formula	linear thermal expansion coefficient (measured) [10⁻⁶/K]
Al6Si2O13 (Pbam, ceramic, mullite, 293 to 1273 K)	6
MgF2 (polycrystal, hot-pressed, 300 K)	10